composition, source, Debye temperature [K]
Ba8Ga16Ge30 (calorimetric), measured, 324
"NaCl (from elastic constants, elastic)", measured, 321
"O2 (solid, low-temperature limit, calorimetric)", measured, 104.5
"LiCl (limit T to 0 K, calorimetric)", measured, 422
Cd, measured, 209
"LiF (from heat capacity at T near half the Debye temperature, calorimetric)", measured, 650
"Ag (from heat capacity near T = half theta, calorimetric)", measured, 220
"Fe (from T^3 range at low temperature, calorimetric)", measured, 467
"EuF2 (Fm-3m, fluorite, from room-temperature elastic constants, elastic, 300 K)", measured, 287.4
"Pb (low-temperature limit where available, calorimetric)", measured, 107
"Dy (from heat capacity near T = half theta, calorimetric)", measured, 155
"Cu (from specific heat near T = half the Debye temperature, calorimetric)", measured, 310
"BN (F-43m, sphalerite, approximate)", measured, 1900
"Na (Im-3m, bcc)", measured, 172
"Sn (low-temperature limit, calorimetric)", measured, 195
"NbN0.835 (45.5 at.% N, nitrided powder, calorimetric)", measured, 331